Task: give the experimental result for AlAs (300 K).
Answer: electron mass 0.35 m_e

Q: What electron mass has been measured for PbSe (Fm-3m, cubic, longitudinal)?
A: 0.07 m_e.

Task: give the experimental result for Si (Fd-3m, diamond, conductivity effective mass, 300 K).
Answer: electron mass 0.26 m_e

Task: give the experimental result for CdTe (F-43m, zincblende, 77 K).
Answer: electron mass 0.096 m_e

Task: give the experimental result for CdTlSe2 (α (trigonal)).
Answer: electron mass 0.11 m_e

Task: give the experimental result for GaN (P63mc, wurtzite, density-of-states, per valley, 300 K).
Answer: electron mass 0.2 m_e

Q: What electron mass has been measured for Ge (averaged effective mass from free-carrier dispersion, error 0.04)?
A: 0.09 m_e.

Task: give the experimental result for Ge (transverse).
Answer: electron mass 0.081 m_e